| compound | Poisson's ratio, experimental |
|---|---|
| CaMgSi2O6 (diopside) | 0.26 |
| SiC (ceramic, hot pressed, grade SiC-B) | 0.154 |
| Al2O3 (ceramic, 99.9% Al2O3, translucent) | 0.23 |
| Th (Fm-3m, fcc) | 0.285 |